Rh5Ge3 (Rh5Ge3 type) by measurement -> unit cell a = 5.42 Å, b = 10.32 Å, c = 3.96 Å
FePd3 (Pm-3m, L1_2) by measurement -> unit cell a = 3.848 Å
CoTe (P63/mmc, NiAs type, nominal composition) by measurement -> unit cell a = 3.894 Å
PrSi2 (α, α-YSi2 type) by measurement -> unit cell a = 4.23 Å, b = 4.2 Å, c = 13.68 Å
NdPO4 (monazite) by measurement -> unit cell a = 6.72 Å, b = 6.96 Å, c = 6.4 Å
Mg7Nd (β', orthorhombic, metastable precipitate in Mg alloy) by measurement -> unit cell b = 11.4 Å, c = 5.2 Å
SrFeO3 (powder, orthorhombic, oxygen-deficient SrFeO3-delta) by measurement -> unit cell b = 7.712 Å, c = 5.473 Å
Nb17O42F (monoclinic) by measurement -> unit cell a = 21.09 Å, b = 3.827 Å, c = 23.02 Å
Ba0.83Al11O17.33 (P63/mmc) by measurement -> unit cell a = 5.587 Å, c = 22.721 Å
Yb4Rh7Ge6 (Im-3m, U4Re7Si6 type) by measurement -> unit cell a = 8.254 Å
WO3 (powder, orthorhombic, Pcnb setting) by measurement -> unit cell a = 7.339 Å, b = 7.574 Å, c = 7.742 Å
NaDyF4 (P-6, hexagonal, low-temperature) by measurement -> unit cell a = 5.985 Å, c = 3.554 Å